Reported measurements

Task: give the experimental result for Ge (for Cu, 873 to 1023 K).
Answer: activation energy of diffusion 23 kcal/mol

Task: give the experimental result for Fe0.4Pd0.6 (polycrystal, for Fe, 1373 to 1523 K).
Answer: activation energy of diffusion 62 kcal/mol

Task: give the experimental result for U (Im-3m, γ (bcc), high-temperature linear part of Arrhenius plot, for Fe).
Answer: activation energy of diffusion 12 kcal/mol

Task: give the experimental result for Mo0.26U0.74 (γ, interdiffusion, for Mo, 1123 to 1323 K).
Answer: activation energy of diffusion 34 kcal/mol

Task: give the experimental result for Zr (polycrystal, β, low-temperature term of two-exponential fit, for Mo, 1173 to 1908 K).
Answer: activation energy of diffusion 35 kcal/mol

Q: What activation energy of diffusion has been measured for Fe (Fm-3m, γ (austenite), carbon steel, 0.1-1.0 wt% C, for C, 1023 to 1523 K)?
A: 32 kcal/mol.

Q: What activation energy of diffusion has been measured for Ni (for W, 1373 to 1548 K)?
A: 71 kcal/mol.

Q: What activation energy of diffusion has been measured for Au (bulk self-diffusion, for Au)?
A: 42 kcal/mol.